formula, source, Curie temperature [K]
HoNi4B, measured, 6